Laboratory data

## PbWO4
Lab-measured results
melting point: 1123 °C

## MgAl2O4 (Fd-3m, spinel)
Lab-measured results
melting point: 2136 °C

## SiO2
Lab-measured results
melting point: 1720 °C

## Na2SeO3 (melts with decomposition)
Lab-measured results
melting point: 710 °C

## Mn11Si19 (incongruent)
Lab-measured results
melting point: 1152 °C

## ThN (cubic)
Lab-measured results
melting point: 2788 °C

## W5Si3 (I4/mcm, tetragonal)
Lab-measured results
melting point: 2324 °C

## SiO2 (α-tridymite)
Lab-measured results
melting point: 1670 °C

## Cs3Nd(SO4)3 (incongruent)
Lab-measured results
melting point: 925 °C

## KAuCl4
Lab-measured results
melting point: 357 °C

## HfB2
Lab-measured results
melting point: 3240 °C

## K4CdCl6 (incongruent)
Lab-measured results
melting point: 453 °C

## RbBr
Lab-measured results
melting point: 681 °C

## WB
Lab-measured results
melting point: 2655 °C

## Ca3N2 (α)
Lab-measured results
melting point: 1195 °C

## Cs4EuBr6 (R-3c)
Lab-measured results
melting point: 545 °C